Fe5Si3 (P63/mcm, hexagonal) | experimental | density 6.5 g/cm³
Sm0.20Y0.80S (Fm-3m, polycrystal, NaCl type) | experimental | density 5.2 g/cm³
Al2SiO5 (sillimanite, natural gem, from specific gravity) | experimental | density 3.2 g/cm³
Y3Al5O12 (Ia-3d, garnet) | experimental | density 4.5 g/cm³
AlVO4(H2O)3 (steigerite, measured specific gravity) | experimental | density 2.6 g/cm³
MnSiO3 (P-1, rhodonite, X-ray density from cell) | experimental | density 3.7 g/cm³
Bi (electrolytic, 298 K) | experimental | density 9.7 g/cm³
HgS (P3121, cinnabar) | experimental | density 8.1 g/cm³
SnCl2 (orthorhombic) | experimental | density 3.9 g/cm³
UO3 (amorphous) | experimental | density 6.8 g/cm³
ZnSO4 (zinkosite, 298 K) | experimental | density 3.9 g/cm³
K2Ca(CO3)2 (R-3m, bütschliite, X-ray density) | experimental | density 2.6 g/cm³
SiC (ceramic, hot isostatically pressed, porosity below 1%) | experimental | density 3.2 g/cm³
NiAs (P63/mmc, niccolite, natural mineral, nearly pure) | experimental | density 7.8 g/cm³
TiS2 (approximate) | experimental | density 3.2 g/cm³
HgBr2 (orthorhombic) | experimental | density 6.1 g/cm³
V (bcc, 293 K) | experimental | density 6.1 g/cm³
Ta5Si3 (hexagonal, theoretical density) | experimental | density 13 g/cm³
NH4NO3 (orthorhombic) | experimental | density 1.7 g/cm³
PuO | experimental | density 14 g/cm³
Na2Si2O5 (monoclinic) | experimental | density 2.6 g/cm³
P (cubic (complex), 293 K) | experimental | density 1.8 g/cm³
Ti (P63/mmc, α (hcp), commercially pure) | experimental | density 4.5 g/cm³
Cu(UO2)3(SeO3)3(OH)2(H2O)7 (marthozite) | experimental | density 4.7 g/cm³